According to lab measurements, Li8P2S9 (amorphous, film, 80Li2S-20P2S5 glass, pulsed laser deposited, for Li) has an activation energy of ionic conduction of 0.39 eV.
In the laboratory, Ce0.9Gd0.1O1.95 (Fm-3m, ceramic, fluorite, for O, 773 to 973 K) shows an activation energy of ionic conduction of 0.64 eV.
In the laboratory, LiAlSiO4 (1D conduction, crystalline, for Li) shows an activation energy of ionic conduction of 1 eV.
According to lab measurements, SiO2 (amorphous, film, approximate, Na+ ion transport through oxide bulk, for Na) has an activation energy of ionic conduction of 0.6 eV.
According to lab measurements, Ga2O3(H2O)4 (hydrous oxide, proton conduction, for H) has an activation energy of ionic conduction of 0.35 eV.
In the laboratory, Li3Nd3Te2O12 (Ia-3d, garnet, approximate value, for Li) shows an activation energy of ionic conduction of 1.3 eV.
According to lab measurements, Na0.3Bi0.7F2.4 (for F) has an activation energy of ionic conduction of 0.62 eV.
According to lab measurements, Zr0.8Ca0.2O1.8 (Fm-3m, fluorite, 20 mol% CaO, for O) has an activation energy of ionic conduction of 1.35 eV.
In the laboratory, HZr2(PO4)3 (protonic conduction, ion-exchanged material, for H) shows an activation energy of ionic conduction of 0.44 eV.
According to lab measurements, La0.9Sr0.1Ga0.8Mg0.2O2.85 (perovskite, extrinsic, acceptor-doped, for O) has an activation energy of ionic conduction of 1.13 eV.
In the laboratory, KBr (intrinsic, for Br) shows an activation energy of ionic conduction of 2.13 eV.
According to lab measurements, Ba7Nb3.8Mo1.2O20.1 (ceramic, bulk conductivity, dry air, for O, 782 to 866 K) has an activation energy of ionic conduction of 0.25 eV.
In the laboratory, (ZrO2)0.905(Y2O3)0.095 (film, cubic, above 650 C, textured film 60 nm to 2 um thick on MgO, in-plane, for O) shows an activation energy of ionic conduction of 1 eV.
In the laboratory, LiNaSO4 (α, approximate, high-temperature phase, for Na) shows an activation energy of ionic conduction of 0.64 eV.
According to lab measurements, PbSnF4 (polycrystal, β, above the inflection at 435-475 K, from σT Arrhenius plot, for F) has an activation energy of ionic conduction of 0.2 eV.
According to lab measurements, Na2.9W0.1P0.9S4 (for Na) has an activation energy of ionic conduction of 0.22 eV.
According to lab measurements, CsHSO4 (for H, 414 to 480 K) has an activation energy of ionic conduction of 0.33 eV.
In the laboratory, AgCl (low-temperature region) shows an activation energy of ionic conduction of 0.1873 eV.
In the laboratory, TlAl11O17 (β-alumina, for Tl) shows an activation energy of ionic conduction of 0.355 eV.
According to lab measurements, LiBH4 (P63mc, hexagonal (high-temperature), for Li) has an activation energy of ionic conduction of 0.53 eV.
According to lab measurements, AgCl (interstitial contribution, from sigma times T, for Ag, 433 to 653 K) has an activation energy of ionic conduction of 0.78 eV.
According to lab measurements, Li1.5Al0.5Ge1.5(PO4)3 (ceramic, NASICON-type, melt-quenched glass-ceramic, for Li) has an activation energy of ionic conduction of 0.36 eV.
According to lab measurements, La0.8Tb0.2NbO4 (C2/c, ceramic, monoclinic fergusonite, total conductivity (grain plus grain boundary), wet air, below 500 C, from ln(sigma T), for H) has an activation energy of ionic conduction of 1.26 eV.
According to lab measurements, Sr0.7Y0.3F2.3 (cubic, nanocrystalline, ball-milled, from conductivity times T, for F) has an activation energy of ionic conduction of 0.67 eV.